composition, source, melting point [°C]
Ti3Al (D0_19 order lost above 1100 C), lab-measured, 1600
KPF6 (melts with partial decomposition), lab-measured, 575
KFe(SO4)2, lab-measured, 694
Na2TiO3, lab-measured, 1030
Al2TiO5 (α), lab-measured, 1860
"Mg2Al4Si5O18 (Cccm, cordierite)", lab-measured, 1470
Ca(BO2)2 (Pbcn), lab-measured, 1160
"BaSO4 (high-temperature polymorph, approximate; barite inverts to another polymorph at 1149 C before melting)", lab-measured, 1580
UAl2, lab-measured, 1587
"Bi2.18Sr2CaCu2O8 (Bi-2212, incongruent, partial melting in air, oxygen content 8+delta)", lab-measured, 890
"TaC (Fm-3m, B1 (rock-salt))", lab-measured, 3780
MnAs (NiAs type), lab-measured, 935
"Na2CO3(H2O)10 (incongruent, melts in its own water of crystallisation)", lab-measured, 32
"HfC (Fm-3m, NaCl type)", lab-measured, 3880
Mg2Si (cubic), lab-measured, 1110
La, lab-measured, 900
Cu2FeSnSe4 (incongruent), lab-measured, 678.3
SmAlO3, lab-measured, 2040
Li3N (hexagonal), lab-measured, 813
H3PO2, lab-measured, 26.5
ZnTe (cubic), lab-measured, 1295
W5Si3 (tetragonal), lab-measured, 2320
Cs0.64K0.36Cl (solid solution at melting minimum), lab-measured, 615
FeAs, lab-measured, 1070